Band gap
- TaAl: 0 eV
- NiAl2O4: 3.34 eV